{"formula": "MgAl2O4 (Fd-3m, spinel, natural crystal, adiabatic, before heat treatment, 488 K)", "source": "measured", "elastic constant C11 [GPa]": 285}
{"formula": "Ga (α-Ga)", "source": "measured", "elastic constant C11 [GPa]": 100}
{"formula": "(Mg0.91Fe0.09)2SiO4 (Fd-3m, ringwoodite (γ))", "source": "measured", "elastic constant C11 [GPa]": 329}
{"formula": "Dy (P63/mmc, α, hcp, 300 K)", "source": "measured", "elastic constant C11 [GPa]": 73}